Measured properties

composition	unit cell (experimental)
Ca2SiO4 (larnite, β, 298 K)	a = 5.48 Å, b = 6.76 Å, c = 9.28 Å
UAsTe (I4/mmm, UGeTe type)	a = 4.15 Å, c = 17.27 Å
BaCdO2 (orthorhombic)	a = 6.17 Å, b = 3.66 Å, c = 11.95 Å
Ge3.25Sn1.10Sb1.10Te6 (trigonal)	a = 4.28 Å, c = 20.97 Å
TaAl3 (I4/mmm, D0_22, enlarged cell, a is sqrt2 times conventional)	a = 5.43 Å
HgS (β)	a = 5.85 Å
Am (α, hexagonal)	a = 3.47 Å, c = 11.24 Å
TiSe1.5Te0.5 (P-3m1, CdI2 type)	a = 3.59 Å, c = 6.16 Å
NaVPO4F (I4/mmm)	a = 6.38 Å
Na5Mn3F14 (orthorhombic, 298 K)	a = 12.45 Å, b = 7.48 Å, c = 12.02 Å
UBe12.8B0.2 (powder, nominal composition, same arc cast and annealed, 298 K)	a = 10.24 Å
Cs3Sb2Cl9 (hexagonal, Cs3As2Cl9 type)	a = 7.61 Å, c = 9.32 Å